Band gap
- Y2I2C2: 0 eV
- YFeO3: 2.6 eV